{"formula": "PbMo6S8 (Chevrel phase)", "source": "measured", "superconducting temperature [K]": 13}
{"formula": "Ti (hexagonal)", "source": "measured", "superconducting temperature [K]": 0.4}